{"formula": "Fe (Fm-3m, γ, for Mo)", "source": "measured", "diffusion prefactor D0 [cm²/s]": 0.07}
{"formula": "Ta (interstitial solute, for O)", "source": "measured", "diffusion prefactor D0 [cm²/s]": 0.004}
{"formula": "Fe (Fm-3m, polycrystal, γ, for Ni, 1409 to 1673 K)", "source": "measured", "diffusion prefactor D0 [cm²/s]": 3}
{"formula": "Fe0.8Ni0.2 (Fm-3m, gamma, chemical interdiffusion, for Ni, 1273 to 1563 K)", "source": "measured", "diffusion prefactor D0 [cm²/s]": 8.9}
{"formula": "Pt (fcc, for H)", "source": "measured", "diffusion prefactor D0 [cm²/s]": 0.006}
{"formula": "Al (for Al, 600 to 700 K)", "source": "measured", "diffusion prefactor D0 [cm²/s]": 0.1}
{"formula": "CdS (for Cd, 1023 to 1273 K)", "source": "measured", "diffusion prefactor D0 [cm²/s]": 3.4}
{"formula": "Fe (polycrystal, γ, for C, 1173 to 1333 K)", "source": "measured", "diffusion prefactor D0 [cm²/s]": 0.1}
{"formula": "Fe (γ, for C)", "source": "measured", "diffusion prefactor D0 [cm²/s]": 0.21}
{"formula": "Si (intrinsic, inert-ambient term, for P)", "source": "measured", "diffusion prefactor D0 [cm²/s]": 0.6}
{"formula": "Si (for Na, 773 to 1123 K)", "source": "measured", "diffusion prefactor D0 [cm²/s]": 0.01}
{"formula": "Pb (Fm-3m, fcc, for Pb)", "source": "measured", "diffusion prefactor D0 [cm²/s]": 1.4}
{"formula": "Na (Im-3m, bcc, self-diffusion, for Na)", "source": "measured", "diffusion prefactor D0 [cm²/s]": 0.24}
{"formula": "Si3N4 (amorphous, for N)", "source": "measured", "diffusion prefactor D0 [cm²/s]": 1e-05}
{"formula": "Si (intrinsic, low boron concentration, for B)", "source": "measured", "diffusion prefactor D0 [cm²/s]": 3.2}
{"formula": "Fe (polycrystal, α, for Fe, 1133 to 1173 K)", "source": "measured", "diffusion prefactor D0 [cm²/s]": 2}